| composition | refractive index, lab-measured |
|---|---|
| GaP (visible) | 3.31 |